Experiment gives SiO2 (polycrystal, quartz, 293 K) a linear thermal expansion coefficient of 10.3 10⁻⁶/K.

Experiment gives Ne (solid, 10 K) a linear thermal expansion coefficient of 339 10⁻⁶/K.

Experiments find that Cd (along c, 293 to 373 K) has a linear thermal expansion coefficient of 52.6 10⁻⁶/K.

Experiments find that Cu (commercial purity, typical value, 298 K) has a linear thermal expansion coefficient of 16.5 10⁻⁶/K.

Experiments find that MgFeTaO5 (along b) has a linear thermal expansion coefficient of 9.1 10⁻⁶/K.

Experiments find that Si (Fd-3m, diamond structure, 80 K) has a linear thermal expansion coefficient of -0.48 10⁻⁶/K.

Experiment gives NaI (73 K) a linear thermal expansion coefficient of 29.2 10⁻⁶/K.

Experiments find that Si (600 K) has a linear thermal expansion coefficient of 3.68 10⁻⁶/K.

Experiment gives SnS (α, average over axes, 300 K) a linear thermal expansion coefficient of 14.1 10⁻⁶/K.

Experiment gives Ca(OH)2 (P-3m1, portlandite, CdI2 type, along c, 293 to 373 K) a linear thermal expansion coefficient of 33 10⁻⁶/K.

Experiment gives SiC (ceramic, 98% pure, 293 to 1273 K) a linear thermal expansion coefficient of 4 10⁻⁶/K.

Experiments find that YBa2Cu3O7 (powder, along c, 298 to 723 K) has a linear thermal expansion coefficient of 17 10⁻⁶/K.